Values from experiment

formula	Schottky barrier for electrons (lab-measured) [eV]
ZnO (vacuum cleaved, with Pt, 300 K)	0.75
Si (n-type Si, interfacial layer present, ideality factor above 1, with Co, 298 K)	0.72
Si ((111) face, thin interfacial oxide, Pt electrodeposited in depletion at -0.35 V (SCE), with Pt)	0.775
Si ((111) face, zero-bias barrier, vacuum-cleaved surface, with Co)	0.61